Values from experiment

compound & method & transition pressure [kbar] \\
\hline
Bi (rhombohedral As type, to monoclinic) & experiment & 25.4 \\
CdTe (F-43m, zinc blende, to rocksalt structure, approximate) & experiment & 35 \\
MnF2 (rutile, to orthorhombic rutile-related; approximate, 298 K) & experiment & 15 \\
CeSb (Fm-3m, NaCl type (B1), to distorted CsCl type (B2*)) & experiment & 85 \\